Experimental results

Experiment gives CsTi2Cl7 (II, monoclinic, unique axis c, setting P112_1/m) a unit cell of a = 7.28 Å, b = 6.354 Å, c = 11.63 Å.